The accepted value for the band gap of Sc2Se3 is 2.13 eV. CdSc2S4 is a semiconductor. Its band gap is 2.3 eV.